By experiment, one obtains for AlCu (body-centred orthorhombic) a linear thermal expansion coefficient of 12 10⁻⁶/K.
Measurements on WC (film, hexagonal) yield a linear thermal expansion coefficient of 6.2 10⁻⁶/K.
Measurements on Pu (γ, along a, 483 to 583 K) yield a linear thermal expansion coefficient of -20 10⁻⁶/K.
Measurements on BeO (ceramic, 94% dense, 298 to 1273 K) yield a linear thermal expansion coefficient of 8 10⁻⁶/K.
Measurements on CdSnAs2 (300 K) yield a linear thermal expansion coefficient of 4.7 10⁻⁶/K.
Measurements on (La0.8Sr0.2)0.95Fe0.8Cu0.2O3 (ceramic, apparent average in air, oxygen-nonstoichiometric, 293 to 1273 K) yield a linear thermal expansion coefficient of 11 10⁻⁶/K.
By experiment, one obtains for RbBr (300 K) a linear thermal expansion coefficient of 38 10⁻⁶/K.
By experiment, one obtains for SiC a linear thermal expansion coefficient of 4.9 10⁻⁶/K.
By experiment, one obtains for CuGaTe2 a linear thermal expansion coefficient of 11 10⁻⁶/K.
Measurements on SiC (298 to 773 K) yield a linear thermal expansion coefficient of 4.6 10⁻⁶/K.
Measurements on KH2PO4 (tetragonal, in the basal plane, 223 to 323 K) yield a linear thermal expansion coefficient of 25 10⁻⁶/K.
Measurements on Sn yield a linear thermal expansion coefficient of 20 10⁻⁶/K.
By experiment, one obtains for CaZrO3 (monoclinic, 298 to 1573 K) a linear thermal expansion coefficient of 12 10⁻⁶/K.
By experiment, one obtains for MgO (nominal value, reference material for 293-1800 K) a linear thermal expansion coefficient of 10 10⁻⁶/K.
By experiment, one obtains for Cr3C2 (approximate) a linear thermal expansion coefficient of 11 10⁻⁶/K.
By experiment, one obtains for SrTiO3 (average) a linear thermal expansion coefficient of 12 10⁻⁶/K.
Measurements on Ag0.750Au0.250 (303 to 348 K) yield a linear thermal expansion coefficient of 20 10⁻⁶/K.
Measurements on Al2O3 (ceramic, 99.5% purity, dense, 1073 to 1273 K) yield a linear thermal expansion coefficient of 9.4 10⁻⁶/K.
By experiment, one obtains for K (mean, mostly over 0-100 C) a linear thermal expansion coefficient of 84 10⁻⁶/K.
By experiment, one obtains for Ni3Al (1000 K) a linear thermal expansion coefficient of 17 10⁻⁶/K.
By experiment, one obtains for BN (ceramic, hot-pressed, perpendicular to pressing direction, 293 to 1273 K) a linear thermal expansion coefficient of 1.1 10⁻⁶/K.
Measurements on ZnTe (700 K) yield a linear thermal expansion coefficient of 9.7 10⁻⁶/K.
Measurements on GaP (zincblende, 298 K) yield a linear thermal expansion coefficient of 4.7 10⁻⁶/K.
By experiment, one obtains for Dy (polycrystal, provisional, calculated from single-crystal expansion data, 950 K) a linear thermal expansion coefficient of 15 10⁻⁶/K.